Laboratory data

- Fe (0-20% Ni, for Ni, 1323 to 1723 K): activation energy of diffusion (lab-measured) 282.5 kJ/mol
- Al (regression of combined literature data, for H): activation energy of diffusion (lab-measured) 53.163 kJ/mol
- Fe (fcc, interstitial solute, for C): activation energy of diffusion (lab-measured) 144.2 kJ/mol
- Fe (Im-3m, α, bcc, interstitial diffusion, for N): activation energy of diffusion (lab-measured) 76 kJ/mol
- AlNi (polycrystal, for Ni, 1273 to 1623 K): activation energy of diffusion (lab-measured) 307.3 kJ/mol
- Al0.420Ni0.580 (polycrystal, for In, 1273 to 1623 K): activation energy of diffusion (lab-measured) 170 kJ/mol
- AuZn (β', ordered, for Zn, 701 to 923 K): activation energy of diffusion (lab-measured) 148.2 kJ/mol
- Fe (Im-3m, polycrystal, α, paramagnetic, for V, 1058 to 1172 K): activation energy of diffusion (lab-measured) 274 kJ/mol
- Al (interdiffusion, 0-4.49 at.% Zn, for Zn, 383 to 433 K): activation energy of diffusion (lab-measured) 118 kJ/mol
- Fe0.929Mn0.071 (for Fe, 1263 to 1513 K): activation energy of diffusion (lab-measured) 262.1 kJ/mol
- Au (for Te, 908 to 1145 K): activation energy of diffusion (lab-measured) 141 kJ/mol
- Fe0.742Mn0.258 (for Mn, 1263 to 1513 K): activation energy of diffusion (lab-measured) 251.6 kJ/mol